- Mg6Al2(CO3)(OH)16(H2O)4 (hydrotalcite, from X-ray cell): density (lab-measured) 1.929 g/cm³
- CuTlSe2 (I-42d, chalcopyrite): density (lab-measured) 7.08 g/cm³
- SiO2 (amorphous, fused silica): density (lab-measured) 2.205 g/cm³
- BaSiF6 (294 K): density (lab-measured) 4.29 g/cm³